Reported measurements

[measured] C (graphite, specific gravity, commercial pigment or extender grade): density = 2.25 g/cm³
[measured] SrCl2(H2O)2: density = 2.67 g/cm³
[measured] AlN (ceramic, average over several tests): density = 3.25 g/cm³
[measured] Nd (specific gravity relative to water, 293 K): density = 6.9 g/cm³
[measured] Nd2O3: density = 7.31 g/cm³
[measured] (UO2)2SiO4(H2O) (Fddd, soddyite, measured specific gravity): density = 4.7 g/cm³
[measured] KAlSiO4 (kaliophilite (synthetic, hexagonal), 298 K): density = 2.641 g/cm³
[measured] FeO(OH) (Cmcm, γ (lepidocrocite), X-ray density, 298 K): density = 3.973 g/cm³